Measured properties

SrCO3 (strontianite, natural, 1.75 wt% BaO, 0.8 wt% CaO) was studied experimentally, and its density equals 3.68 g/cm³.

As measured, LiAlSi2O6 (spodumene, calculated from X-ray cell) is found to have a density of 3.19 g/cm³.

B (printed as specific gravity) was studied experimentally, and its density equals 2.34 g/cm³.

As measured, CaCO3 (Pnma, aragonite) is found to have a density of 2.9 g/cm³.

CaHBr (P4/nmm, PbClF type, 298 K) was studied experimentally, and its density equals 3.38 g/cm³.

As measured, SiO2 (amorphous, transparent fused silica, 298 K) is found to have a density of 2.21 g/cm³.

ZnO (hexagonal, point group 6mm) was studied experimentally, and its density equals 5.68 g/cm³.

HgCl2 (orthorhombic, 298 K) was studied experimentally, and its density equals 5.6 g/cm³.